[measured] TiC0.92 (pyrolytic, 298 K): resistivity = 200 μΩ cm